| composition | unit cell, measured |
|---|---|
| Ti0.258Co0.242Al0.500 (298 K) | a = 11.93 Å |
| O2 (solid, 48 K) | a = 6.84 Å |
| YbBa2Cu3O7 (nominal O7) | a = 3.799 Å, b = 3.873 Å, c = 11.65 Å |
| UAsSe (P4/nmm, PbFCl type) | a = 3.981 Å, c = 8.371 Å |
| SnHPO4 | a = 4.576 Å, b = 13.548 Å, c = 5.785 Å |
| Yb (Fm-3m, α, fcc) | a = 5.486 Å |
| Al2(PO4)(VO4)(H2O)8 (schoderite, monoclinic) | a = 16.26 Å, b = 30.6 Å, c = 12.55 Å |
| PbSnS3 (orthorhombic) | c = 3.76 Å |
| DyNi9In2 (P4/mbm, YNi9In2 type) | a = 8.2 Å, c = 4.815 Å |
| TiN (cubic) | a = 4.238 Å |
| CaAl2SiO4(OH)4 (I41/a, chantalite) | a = 4.952 Å, c = 23.275 Å |
| BeAl2O4 (chrysoberyl, olivine type (Pmnb), 298 K) | a = 5.476 Å, b = 9.404 Å, c = 4.427 Å |
| Eu2O3 (B-type monoclinic) | a = 14.123 Å, b = 3.605 Å, c = 8.813 Å |
| Zn0.98Cr0.01Co0.01O (P63mc, film, wurtzite, nominal dopant content) | a = 3.25 Å, c = 5.19 Å |
| FeTe2 (orthorhombic) | a = 3.85 Å, c = 6.26 Å |
| Nb2O5 (T (orthorhombic), 298 K) | a = 6.17 Å |